Experiments find that WBr4O has a formation enthalpy of -551.5 kJ/mol.

Experiment gives NiSi (orthorhombic, 298 K) a formation enthalpy of -89.5 kJ/mol.

Experiment gives InCl3(NH3)5 a formation enthalpy of -1130 kJ/mol.

Experiment gives ZnSb (rhombic, 298 K) a formation enthalpy of -19 kJ/mol.

Experiments find that Pb2SiO4 (298 K) has a formation enthalpy of -1369.8 kJ/mol.

Experiments find that K2CO3 (298 K) has a formation enthalpy of -1181 kJ/mol.

Experiments find that AgF (cubic, 298 K) has a formation enthalpy of -206 kJ/mol.

Experiments find that Ni2Si has a formation enthalpy of -148.6 kJ/mol.

Experiment gives BeBr2 (298 K) a formation enthalpy of -369.7 kJ/mol.

Experiment gives CaF2 (298 K) a formation enthalpy of -1228 kJ/mol.

Experiments find that CsHSO4 (orthorhombic, 298 K) has a formation enthalpy of -1145 kJ/mol.

Experiment gives Gd2O3 a formation enthalpy of -1820 kJ/mol.

Experiment gives Ni0.7Pt0.3 (solid solution from solid elements, 298 K) a formation enthalpy of -7.811 kJ/mol.

Experiments find that TiO2 (293 K) has a formation enthalpy of -903 kJ/mol.

Experiments find that MgOMgCl2 (298 K) has a formation enthalpy of -1306.8 kJ/mol.

Experiments find that InCl3 has a formation enthalpy of -540 kJ/mol.